Al2O3 (ceramic, α) by measurement -> melting point 2060 °C
AmI3 by measurement -> melting point 950 °C
ReSi (incongruent (peritectic)) by measurement -> melting point 1880 °C
CrF5 by measurement -> melting point 34 °C
ZrCl4 (under pressure, sublimes at lower temperature) by measurement -> melting point 437 °C
Sc2S3 (at 0.01 mm Hg) by measurement -> melting point 1775 °C
V2O5 by measurement -> melting point 700 °C
FeSi2 (high-temperature phase) by measurement -> melting point 1220 °C
Cu2HgGeTe4 (congruent) by measurement -> melting point 520 °C
ZrAl2 (congruent) by measurement -> melting point 1645 °C
Al0.428Mg0.572 (γ) by measurement -> melting point 455 °C
CdGa2Te4 (incongruent) by measurement -> melting point 810 °C